Measured properties

As measured, HgS (at 633 nm, r41, unclamped) is found to have a Pockels coefficient of 1.5 pm/V.

ZnS (F-43m, at 633 nm, sphalerite, r41 (only independent component in -43m), average of reference values) was studied experimentally, and its Pockels coefficient equals 1.6 pm/V.

KNbO3 (orthorhombic perovskite, mm2, r51) was studied experimentally, and its Pockels coefficient equals 105 pm/V.

LiNbO3 (at 633 nm, r22, unclamped) was studied experimentally, and its Pockels coefficient equals 7 pm/V.

LiNbO3 (at 633 nm, trigonal 3m, r51, unclamped) was studied experimentally, and its Pockels coefficient equals 32.6 pm/V.

As measured, CdS (at 630 nm, hexagonal 6mm, r13, clamped, magnitude; sign opposite to r33) is found to have a Pockels coefficient of 1.1 pm/V.

GaAs (at 3390 nm, cubic, point group -43m, r41) was studied experimentally, and its Pockels coefficient equals 1.24 pm/V.

LiNbO3 (r22, 298 K) was studied experimentally, and its Pockels coefficient equals 3.4 pm/V.

CdS (P63mc, at 630 nm, wurtzite, r33, clamped, magnitude, sign opposite to r13) was studied experimentally, and its Pockels coefficient equals 2.4 pm/V.

BaTiO3 (at 632.8 nm, r33, clamped, 298 K) was studied experimentally, and its Pockels coefficient equals 40.6 pm/V.

Bi12TiO20 (at 632.8 nm, sillenite, r41, 298 K) was studied experimentally, and its Pockels coefficient equals 5.7 pm/V.

As measured, CuCl (at 633 nm, r41, unclamped) is found to have a Pockels coefficient of 3.6 pm/V.

As measured, LiNbO3 (at 633 nm, r22 (r222), unclamped, 0.5 mol% In-doped congruent, 298 K) is found to have a Pockels coefficient of 4.6 pm/V.

As measured, ZnS (at 3390 nm, r41) is found to have a Pockels coefficient of 1.4 pm/V.

ZnS (F-43m, at 600 nm, β, r41 = r52 = r63) was studied experimentally, and its Pockels coefficient equals 2.1 pm/V.

KH2PO4 (at 633 nm, KDP, r41, unclamped) was studied experimentally, and its Pockels coefficient equals 8 pm/V.